Experimental results

Nb0.779Sn0.221 (Pm-3n, powder, A15, annealed at 700 C and quenched) | measured | unit cell a = 5.284 Å
HgBa2Ca3Cu4O10 (P4/mmm, Hg-1234, nominal formula, Hg site 79% occupied, extra oxygen site 60% occupied) | measured | unit cell a = 3.85 Å, c = 18.94 Å
Ag(NH4)2Bi(NO2)6 (Fm-3, K3Co(NO2)6 type) | measured | unit cell a = 11.1 Å
LiCdP (F-43m, MgAgAs type) | measured | unit cell a = 6.1 Å
Cu2SnS3 (cubic) | measured | unit cell a = 5.425 Å
V3N (hexagonal) | measured | unit cell a = 2.831 Å, c = 4.533 Å
Zr0.905Y0.19O2.095 (Fm-3m, cubic fluorite, 9.5 mol% Y2O3, approximate value) | measured | unit cell a = 5.13 Å
LiY3GeS7 (hexagonal) | measured | unit cell a = 9.751 Å, c = 5.81 Å
La2Pd3Ge5 (powder, U2Co3Si5 type) | measured | unit cell a = 10.184 Å, b = 12.22 Å, c = 6.19 Å
Si (cubic, precipitate phase in Al-Mg-Si alloys) | measured | unit cell a = 5.43 Å
Fe2O3 | measured | unit cell a = 5.038 Å, c = 13.772 Å
ZrO2 (monoclinic (baddeleyite), 298 K) | measured | unit cell c = 5.314 Å